Measured properties

## Ti3SiC2 (along c)
Measured results
linear thermal expansion coefficient: 9.7 10⁻⁶/K

## SrB2O4 (ceramic, crystallised from pressed glass powder, 293 to 573 K)
Measured results
linear thermal expansion coefficient: 1.2 10⁻⁶/K

## Pt (773 K)
Measured results
linear thermal expansion coefficient: 10.19 10⁻⁶/K

## (ZrO2)0.9(Y2O3)0.1 (ceramic, 573 K)
Measured results
linear thermal expansion coefficient: 8.9 10⁻⁶/K

## CaO (298 to 673 K)
Measured results
linear thermal expansion coefficient: 12.52 10⁻⁶/K

## ThC
Measured results
linear thermal expansion coefficient: 6.48 10⁻⁶/K

## ZnS (FLIR grade, 273 K)
Measured results
linear thermal expansion coefficient: 6.6 10⁻⁶/K

## VC0.88 (mean value)
Measured results
linear thermal expansion coefficient: 8.2 10⁻⁶/K

## Ti (P63/mmc, α, in the basal plane, 293 to 673 K)
Measured results
linear thermal expansion coefficient: 10.2 10⁻⁶/K

## ZnS (300 K)
Measured results
linear thermal expansion coefficient: 6.4 10⁻⁶/K

## Al2O3 (R-3c, sapphire, along c, 295.65 K)
Measured results
linear thermal expansion coefficient: 5.92 10⁻⁶/K

## Y5Si3 (approximate, 473 K)
Measured results
linear thermal expansion coefficient: 8.1 10⁻⁶/K

## BaPrFe2O6 (double perovskite, oxygen-deficient (O6-delta), wide-range average, may include chemical expansion, 293 to 1073 K)
Measured results
linear thermal expansion coefficient: 17.2 10⁻⁶/K

## TlAlSiO4 (powder, ABW, Pc21n axis setting, along c, 298 to 1273 K)
Measured results
linear thermal expansion coefficient: 52.4 10⁻⁶/K

## Sr3V2O8 (in air, 300 to 1273 K)
Measured results
linear thermal expansion coefficient: 14.3 10⁻⁶/K

## Sc (along c, 100 K)
Measured results
linear thermal expansion coefficient: 15 10⁻⁶/K

## B6P (R-3m)
Measured results
linear thermal expansion coefficient: 5 10⁻⁶/K

## Eu (averaged over directions, 300 K)
Measured results
linear thermal expansion coefficient: 34.2 10⁻⁶/K

## CaWO4 (I41/a, scheelite, along a, 293 to 793 K)
Measured results
linear thermal expansion coefficient: 11.5 10⁻⁶/K

## LaAlO3
Measured results
linear thermal expansion coefficient: 10 10⁻⁶/K

## SrCeO3 (mean coefficient, undoped)
Measured results
linear thermal expansion coefficient: 11.1 10⁻⁶/K

## SiO2 (quartz, in the basal plane, 273 to 373 K)
Measured results
linear thermal expansion coefficient: 14.6 10⁻⁶/K

## Y3Fe5O12
Measured results
linear thermal expansion coefficient: 10.4 10⁻⁶/K

## Si
Measured results
linear thermal expansion coefficient: 2.52 10⁻⁶/K